Reported measurements

Researchers measured CaCl2 (298 K) and found that its formation enthalpy is -801 kJ/mol.

Researchers measured ThOF2 (298 K) and found that its formation enthalpy is -1663.8 kJ/mol.

When NaHSO4(H2O) (298.15 K) is measured, the formation enthalpy is -1421.7 kJ/mol.

Researchers measured CaH2 (298 K) and found that its formation enthalpy is -188 kJ/mol.

When WO3 (α, 298 K) is measured, the formation enthalpy is -848 kJ/mol.

When Na4V2O7 (298 K) is measured, the formation enthalpy is -2926.3 kJ/mol.

Researchers measured CsClO3 (298 K) and found that its formation enthalpy is -395.8 kJ/mol.

When EuO (Fm-3m, rock-salt, 298 K) is measured, the formation enthalpy is -587.4 kJ/mol.